Experimental results

AgBr (500 K) was studied experimentally, and its thermal conductivity equals 0.57 W/(m K).
PbTe (altaite, 298 K) was studied experimentally, and its thermal conductivity equals 2.3 W/(m K).
ZrC0.94 (ceramic, 4.3% porosity, 1500 K) was studied experimentally, and its thermal conductivity equals 18 W/(m K).
As measured, SiO2 (amorphous, vitreous silica, approximate, 123 K) is found to have a thermal conductivity of 0.85 W/(m K).
As measured, CuFeS2 (I-42d, chalcopyrite, lattice part, 298 K) is found to have a thermal conductivity of 8.42 W/(m K).
As measured, Al2O3 (R-3c, sapphire, 373 K) is found to have a thermal conductivity of 25.1 W/(m K).
As measured, Zn4Sb3 (crystalline, 298 K) is found to have a thermal conductivity of 0.9 W/(m K).
As measured, Dy is found to have a thermal conductivity of 10.06 W/(m K).